Values from experiment

[experimental] Sm2O3 (Ia-3, C-type, to A-type hexagonal, on compression): transition pressure = 4 GPa
[experimental] K (Fm-3m, fcc, to K III (unknown structure), 298 K): transition pressure = 18.8 GPa
[experimental] BaSiO3 (R-3m, 9R perovskite, to 6H perovskite, approximate): transition pressure = 40 GPa
[experimental] RbTi2(PO4)3 (R-3c, to R3 structure): transition pressure = 1.7 GPa
[experimental] Hg (γ, to hcp δ-Hg): transition pressure = 37 GPa
[experimental] I (to bct, 300 K): transition pressure = 43 GPa
[experimental] H2 (molecular solid, to phase with discontinuously shifted vibron frequency, 77 K): transition pressure = 150 GPa
[experimental] P (Cmce, black, orthorhombic, to rhombohedral, 298 K): transition pressure = 5.5 GPa
[experimental] P (amorphous, amorphous red, to crystalline orthorhombic black phosphorus, 298 K): transition pressure = 7.5 GPa
[experimental] ZnF2 (P42/mnm, rutile type, to CaF2 type): transition pressure = 8 GPa
[experimental] O2 (ε, to metallic ζ phase): transition pressure = 96 GPa
[experimental] YPO4 (I41/amd, xenotime, to monazite, onset, hydrostatic): transition pressure = 14.6 GPa
[experimental] Pr (hc stacking, to c (cubic close-packed)): transition pressure = 4 GPa
[experimental] Gd (hP2 (Mg type), to hR3 (Sm type), 298 K): transition pressure = 1.5 GPa
[experimental] Hg (α, rhombohedral, to beta-Hg, body-centred tetragonal): transition pressure = 3.7 GPa
[experimental] LiInCr4O8 (I-4m2, powder, HP-1, tetragonal I-4m2, to unidentified HP-2 phase, sluggish, on compression, non-hydrostatic): transition pressure = 19 GPa
[experimental] SmTe (Fm-3m, NaCl type, to CsCl type): transition pressure = 13.5 GPa
[experimental] FeO (Fm-3m, B1 (NaCl type), to rhombohedral, nonstoichiometric FexO, hydrostatic, 300 K): transition pressure = 16 GPa
[experimental] UN (Fm-3m, rock salt, to rhombohedrally distorted rock salt type): transition pressure = 29 GPa
[experimental] TiO2 (P42/mnm, rutile, to high-pressure phase, under shock loading, along [001]): transition pressure = 33.8 GPa
[experimental] PbWO4 (I41/a, scheelite, to monoclinic fergusonite structure, onset, 298 K): transition pressure = 9 GPa
[experimental] Lu2O3 (Ia-3, C-type, to B-type monoclinic, approximate): transition pressure = 12 GPa
[experimental] Ag3Co(CN)6 (polycrystal, to amorphous, approximate, non-hydrostatic, irreversible, starting from high-pressure phase): transition pressure = 13 GPa
[experimental] TiO2 (P42/mnm, rutile, to high-pressure phase I (considered fluorite structure), shock compression, along [110]): transition pressure = 17 GPa
[experimental] Cs (Im-3m, Cs-I, bcc, to Cs-II, fcc): transition pressure = 2.2 GPa
[experimental] KCl (low-pressure phase, to high-pressure phase, on compression, hydrostatic): transition pressure = 2.19 GPa
[experimental] Yb2O3 (Ia-3, C-type, to B-type monoclinic, on compression): transition pressure = 13 GPa
[experimental] CuFeO2 (delafossite, to monoclinic C2/c structure): transition pressure = 18 GPa
[experimental] PbS (orthorhombic B16 (B33), to CsCl type (B2)): transition pressure = 25 GPa
[experimental] Yb (hP2 (Mg type), to cF4 (Cu type), 298 K): transition pressure = 53 GPa
[experimental] Ge (Fd-3m, diamond cubic, to beta-Sn structure (Ge II)): transition pressure = 10 GPa
[experimental] Ge (Fd-3m, diamond, to beta-Sn structure, approximate): transition pressure = 11 GPa